Experimental results

Experiment gives Al2O3 (sapphire, average over crystal directions, 150 K) a linear thermal expansion coefficient of 2.1 10⁻⁶/K.
Experiment gives Be (in the basal plane, 473 K) a linear thermal expansion coefficient of 16 10⁻⁶/K.